BaF2 (for F) by measurement -> vacancy migration energy 0.56 eV
KCl (for K) by measurement -> vacancy migration energy 0.74 eV
Nb2O5 (α, for O, 1073 to 1433 K) by measurement -> vacancy migration energy 1.2 eV
Pt (Fm-3m, fcc, deduced from annealing stage III after irradiation) by measurement -> vacancy migration energy 1.43 eV
Cd (hcp) by measurement -> vacancy migration energy 0.38 eV
W (bcc, recovery stage assignment uncertain) by measurement -> vacancy migration energy 1.9 eV
Bi4Ti3O12 (ceramic, untreated, relaxation activation energy, for O) by measurement -> vacancy migration energy 0.71 eV
LiF (for F) by measurement -> vacancy migration energy 1 eV
GaAs (activation energy of vacancy diffusion, for As) by measurement -> vacancy migration energy 4 eV
Al (approximate reviewed value, single vacancy) by measurement -> vacancy migration energy 0.6 eV
Cu (Fm-3m, fcc) by measurement -> vacancy migration energy 0.7 eV
Cu (single vacancy) by measurement -> vacancy migration energy 0.72 eV
NaCl (from extrinsic diffusion slope, for Na) by measurement -> vacancy migration energy 0.77 eV
Al (single vacancy, quenched from 400-600 C) by measurement -> vacancy migration energy 0.62 eV
KCl (analysis with Debye-Hückel interactions, for K) by measurement -> vacancy migration energy 0.76 eV
Pt by measurement -> vacancy migration energy 1.38 eV
Pt (quenched from 1100-1400 C) by measurement -> vacancy migration energy 1.45 eV
RbI (for Rb) by measurement -> vacancy migration energy 0.6 eV
Fe0.907O (wustite, from tracer diffusion at fixed vacancy content, for Fe) by measurement -> vacancy migration energy 1.2879 eV
Sn (average of experimental values) by measurement -> vacancy migration energy 0.65 eV
Si (doubly positive vacancy V2+, 150 to 180 K) by measurement -> vacancy migration energy 0.32 eV
KCl (from temperature dependence of cation vacancy mobility, for K, 673 to 973 K) by measurement -> vacancy migration energy 0.78489 eV
Cu (stage III, after electron irradiation) by measurement -> vacancy migration energy 0.7 eV
CeO2 (doped with trivalent oxides, dilute range, deduced from experiments, approximate, for O) by measurement -> vacancy migration energy 0.61 eV
Au (fcc) by measurement -> vacancy migration energy 0.82 eV
CdTe (singly charged vacancy, for Te) by measurement -> vacancy migration energy 0.2 eV
PbF2 (Fm-3m, β, fluorite, 100 ppm La3+ doped, for F) by measurement -> vacancy migration energy 0.23 eV
NaCl (activation enthalpy for cation hopping into vacancies, for Na) by measurement -> vacancy migration energy 0.68 eV
KCl (cation vacancy, for K) by measurement -> vacancy migration energy 0.74 eV
AgCl (migration enthalpy, for Ag) by measurement -> vacancy migration energy 0.288 eV
CdTe (for Te) by measurement -> vacancy migration energy 0.2 eV
NaI (analysis including long-range electrostatic interactions, for Na) by measurement -> vacancy migration energy 0.58 eV